Reported measurements

As measured, Ge8Pd21 (I41/a, Pt8Al21 type) is found to have a density of 10.92 g/cm³.
Gd2O2S (hexagonal, Tb-doped phosphor) was studied experimentally, and its density equals 7.37 g/cm³.
Zr(HAsO4)2(H2O) (α) was studied experimentally, and its density equals 3.39 g/cm³.
As measured, MgO (360 K) is found to have a density of 3.5691 g/cm³.
Sr2CdGe2OS6 (tetragonal) was studied experimentally, and its density equals 3.76 g/cm³.
As measured, SiC (powder, β) is found to have a density of 3.2 g/cm³.
As measured, Li2BeSiO4 (Pc, liberite) is found to have a density of 2.688 g/cm³.
As measured, Ge (given as specific gravity) is found to have a density of 5.35 g/cm³.
SnF2 (293 K) was studied experimentally, and its density equals 4.85 g/cm³.
VSi2 (hexagonal) was studied experimentally, and its density equals 4.71 g/cm³.
BiCl3 (298 K) was studied experimentally, and its density equals 4.7 g/cm³.
As measured, AgNO3 is found to have a density of 4.328 g/cm³.
As measured, KCl (sylvite, specific gravity, rounded) is found to have a density of 2 g/cm³.
Pb(SeO3)2 (monoclinic) was studied experimentally, and its density equals 5.461 g/cm³.
As measured, TiS2 (polycrystal) is found to have a density of 3.21 g/cm³.
MoO2 (monoclinic) was studied experimentally, and its density equals 6.44 g/cm³.
Dy1.32Pb1.68Ge1.67Se7 (hexagonal, calculated from X-ray cell) was studied experimentally, and its density equals 6.61 g/cm³.
Cu2HgSnTe4 (tetragonal, calculated from X-ray cell) was studied experimentally, and its density equals 6.81 g/cm³.
As measured, AgInS2 (I-42d, chalcopyrite, low-temperature form) is found to have a density of 5 g/cm³.
As measured, MgO is found to have a density of 3.59 g/cm³.
Fe0.601Si0.399 (α (bcc)) was studied experimentally, and its density equals 6.77 g/cm³.
As measured, GeO2 (amorphous, glass) is found to have a density of 3.65 g/cm³.
As measured, PuSn3 (Pm-3m, AuCu3 type, from X-ray cell) is found to have a density of 9.96 g/cm³.
As measured, ZrBe13 (ceramic, 298 K) is found to have a density of 2.7 g/cm³.
LaMg2 was studied experimentally, and its density equals 3.677 g/cm³.
Ca5(PO4)3F (P63/m, apatite, X-ray density) was studied experimentally, and its density equals 3.202 g/cm³.
GaAs (polycrystal, bulk density) was studied experimentally, and its density equals 5.326 g/cm³.
As measured, Gd3Sc2Ga3O12 (Cr-doped) is found to have a density of 6.495 g/cm³.
As measured, Ag5SbS4 (Cmc21, stephanite) is found to have a density of 6.25 g/cm³.
Cu7Hg6 (kolymite, cubic) was studied experimentally, and its density equals 13 g/cm³.
CaAl2Si4O12(H2O)2 (C2/c, wairakite) was studied experimentally, and its density equals 2.3 g/cm³.
As measured, Bi (crystallographic or handbook density) is found to have a density of 9.807 g/cm³.